Reported measurements

composition & method & formation enthalpy [kJ/mol] \\
\hline
FeSO4(NH3)6 (298 K) & experiment & -1587.8 \\
K2O2 (rhomb, 298 K) & experiment & -495 \\
FeSi (cubic, 298 K) & experiment & -79.5 \\
UO2SO4(H2O)2.5 (298.15 K) & experiment & -2607 \\
Ag2Se (α (naumannite)) & experiment & -43.09 \\
U3Sb4 (298.15 K) & experiment & -451.9 \\
SrUO4 (β, 298 K) & experiment & -1988.4 \\
ZnFe2O4 (franklinite, 298.15 K) & experiment & -1188.1 \\
BeO (298 K) & experiment & -610 \\
LiCl & experiment & -407.5 \\
Al2O3(H2O) (amorphous, 298.15 K) & experiment & -2009 \\
Cs2O3 (298 K) & experiment & -520.1 \\
Na2Se2O5 (298.15 K) & experiment & -1219.6 \\
AgF2 (298 K) & experiment & -359.6 \\
FeS2 (Pa-3, pyrite, derived from fit to measured decomposition pressures, 298 K) & experiment & -173.8 \\
CaO (298.15 K) & experiment & -635.5 \\